Mo2NiB2 has a band gap of 0 eV. It is a metal. Eg(RbMoO3(IO3)) = 3.1 eV.